- Fe73Al5Ga2P10B4C6 (amorphous): saturation magnetostriction (measured) 28 10⁻⁶